Laboratory data

composition	bulk modulus (measured) [GPa]
MnO (isothermal, 500 K)	140.7
Pb0.884Cd0.116Te (Fm-3m, NaCl-type, isothermal, K' fixed at 4, 296 K)	33.5
MgAl5.2O8.8 (Fd-3m, spinel, isothermal, 298 K)	199.9
Fe3Al2(SiO4)3 (Ia-3d, almandine)	178
Ti4AlN3	185
Zn (hexagonal)	70
Na	7.19
NaI (isothermal)	15.1
BiVO4	150
Au (Fm-3m, fcc)	166
Pd (polycrystal, 298 K)	189
Mg64Ni21Nd15 (amorphous)	44.8
Os	426
Zr2InC (MAX 211)	127
Cu (polycrystal, 293 K)	136
CaO (300 K)	111
Pb (cast)	45.8
MgO (periclase, isothermal, 300 K)	160.1
Ar (Fm-3m, fcc, low temperature)	2.67
Na2Mg3Al2Si8O22(OH)2 (glaucophane)	96
Pb0.884Cd0.116Te (equation-of-state fit, K' fixed at 4)	33.5
InSb (F-43m, zincblende)	47.4
SrTe (isothermal, 298 K)	37
CoSb3 (Im-3, skutterudite)	84
AgCl0.566Br0.434 (isothermal)	38.3
CaMoO4 (I41/a, scheelite, isothermal, K' fixed at 4, 298 K)	81.5
Fe3O4 (magnetite, 298 K)	185.7
Si (Fd-3m, diamond)	100
AlSb (4-coordinated)	57.3
V3O5 (isothermal, linear P-V fit to 5.5 GPa)	269
Pd (Fm-3m, isothermal, zero pressure)	189
KCl (6-coordinate)	18.2